Measured properties

Q: What density has been measured for Ga (orthorhombic, 298 K)?
A: 5.903 g/cm³.

Q: What density has been measured for MgAl2O4 (spinel, natural gem)?
A: 3.6 g/cm³.

Task: give the experimental result for CuSe (klockmannite (deformed covellite), 298 K).
Answer: density 6.122 g/cm³

Q: What density has been measured for CaSO4(H2O)2 (gypsum, 293 K)?
A: 2.32 g/cm³.

Task: give the experimental result for Pt2FeCu (P4/mmm, tulameenite, calculated from X-ray cell).
Answer: density 15.21 g/cm³

Task: give the experimental result for CuAlS2 (I-42d, chalcopyrite).
Answer: density 3.45 g/cm³

Q: What density has been measured for MgCl2(H2O)6 (C2/m, calculated from lattice constants)?
A: 1.585 g/cm³.

Q: What density has been measured for VS (specific gravity)?
A: 4.89 g/cm³.

Q: What density has been measured for HgS (cinnabar, artificial, 298 K)?
A: 8.176 g/cm³.

Task: give the experimental result for KAlSi3O8 (adularia, natural, 92.8 mol% Or, 6.6% Ab).
Answer: density 2.559 g/cm³

Task: give the experimental result for CuLa3SnS7 (hexagonal, calculated from X-ray cell).
Answer: density 4.922 g/cm³

Task: give the experimental result for Te.
Answer: density 6.15 g/cm³